Reported measurements

| formula | refractive index, lab-measured |
|---|---|
| Ca3Al2(SiO4)3 (Ia-3d, at 589 nm, grossular) | 1.743 |
| K4Mn(VO4)3 (at 589 nm, middle principal value) | 1.96 |
| S (at 589 nm, orthorhombic (rhombic), least principal value) | 1.9505 |
| Nd0.05Gd0.95Al3(BO3)4 (at 589.3 nm, in the basal plane) | 1.776 |
| Ca5(PO4)3F (at 1040 nm, Yb-doped, in the basal plane) | 1.6224 |
| Fe2(SO4)3(H2O)9 (R-3, at 589 nm, paracoquimbite, in the basal plane) | 1.55 |
| Sb2S3 (at 671 nm, optically isotropic pigment particles) | 2.65 |
| Na2Ca8Al6O18 (at 589 nm, least principal value) | 1.702 |